Laboratory data

formula, source, static permittivity
"Ta2O5 (amorphous, film, anodic film on Ta)", measured, 22
"BaLa4Ti4O15 (ceramic, at 5.15 GHz)", measured, 46.3
"PbSc0.5Ta0.5O3 (film, sol-gel film on Pt/Si, 630 C, induced pyroelectric mode)", measured, 700
LiCl (table mostly at 300 K), measured, 12
"Ba4(La0.18Sm0.7Bi0.12)9.333Ti18O54 (ceramic, tungsten bronze type, microwave frequency)", measured, 105
"CdS (P63mc, wurtzite, along c)", measured, 9.53
"SiO2 (quartz, at 1.8 GHz)", measured, 4.5
"BaNd2Ti4O12 (ceramic, at 1 MHz)", measured, 85
"Sr2Bi4Ti5O18 (ceramic, sol-gel, sintered at 1050 C, 94% dense, 298 K)", measured, 319
CdSe (low frequency), measured, 9.3
"BiNbO4 (ceramic, at microwave frequency)", measured, 43
"C (Fd-3m, diamond cubic, 0 K)", measured, 5.5